Measured properties

- Bi4Ti3O12 (orthorhombic Aurivillius, 298 K): unit cell (experimental) a = 5.41 Å, b = 5.45 Å, c = 32.84 Å
- Dy2Ir3Ge5 (U2Co3Si5 type): unit cell (experimental) a = 10.12 Å, b = 11.71 Å, c = 5.95 Å